## SiC (at 589 nm, moissanite, greatest principal value)
Measured results
refractive index: 2.69

## CaHAsO4(H2O)2 (at 589 nm, pharmacolite, greatest principal value)
Measured results
refractive index: 1.5937

## CaHPO4(H2O)2 (at 589 nm, brushite, greatest principal value)
Measured results
refractive index: 1.551

## NaBa2(NbO3)5 (at 589 nm, middle principal value)
Measured results
refractive index: 2.3376

## Si (at 5000 nm, 300 K)
Measured results
refractive index: 3.4223

## LiNbO3 (at 1064.2 nm, Li-rich, Li/Nb = 0.996, vapour transport equilibrated, along c, 298 K)
Measured results
refractive index: 2.144

## BaAl2(CO3)2(OH)4(H2O)3 (at 589 nm, hydrodresserite, least principal value)
Measured results
refractive index: 1.502

## Al2Si2O5(OH)4 (powder, kaolin, pigment, single average value)
Measured results
refractive index: 1.56

## MoS2 (monolayer, at 630 nm)
Measured results
refractive index: 4.3707

## Pd (at 550 nm)
Measured results
refractive index: 1.8

## KH2PO4 (ordinary index n0, in the basal plane)
Measured results
refractive index: 1.51

## Hf (at 729 nm, along c)
Measured results
refractive index: 3.52

## Na2.58Al21.81O34 (β-alumina, in the basal plane)
Measured results
refractive index: 1.6655

## PbSO4 (at 589 nm, anglesite, birefringent)
Measured results
refractive index: 1.88

## B2O3 (amorphous)
Measured results
refractive index: 1.45

## CuCl (at 5000 nm)
Measured results
refractive index: 1.92